- Pd0.603Ag0.397 (solidus temperature): melting point (measured) 1340 °C
- NaTbF4 (incongruent): melting point (measured) 789 °C
- K2CO3: melting point (measured) 899 °C
- CuSbS2 (Pnma, chalcostibite, congruent): melting point (measured) 551 °C
- SnCl2: melting point (measured) 241 °C
- Ir (Fm-3m, fcc): melting point (measured) 2450 °C
- CdI2: melting point (measured) 388 °C
- MgCl2: melting point (measured) 708 °C
- TaC: melting point (measured) 3880 °C
- Ta (Im-3m, bcc, corrected to true temperature): melting point (measured) 3030 °C
- GdCa4O(BO3)3: melting point (measured) 1490 °C
- Hf: melting point (measured) 2220 °C
- Rb8Cd4(Se2)2(PSe4)4 (tetragonal, incongruent): melting point (measured) 456 °C
- Hg3Tl2Te4 (incongruent): melting point (measured) 380 °C
- K3Bi (P63/mmc, Na3As type): melting point (measured) 671 °C
- Ga15Pu2 (incongruent): melting point (measured) 60 °C